| compound | elastic constant C44 [GPa], measured |
|---|---|
| Si (80 K) | 80 |
| FeS2 (Pa-3, pyrite, 373 K) | 105.1 |
| V (Im-3m, bcc, 300 K) | 43.76 |
| Be (hexagonal, 293 K) | 162.5 |
| Pb0.9765Tl0.0235 (296 K) | 14.71 |
| (ZrO2)0.9(Y2O3)0.1 (cubic) | 61 |
| NH4LiSO4 (II, 295.15 K) | 15.43 |
| Al2SiO4F2 (topaz) | 107.9 |
| Mg0.94Fe0.06SiO3 (orthorhombic pyroxene, 298 K) | 79.7 |
| Pb (Fm-3m, fcc) | 14 |
| Mn2SiO4 (400 K) | 44.4 |
| Nb (Im-3m, bcc) | 28.4 |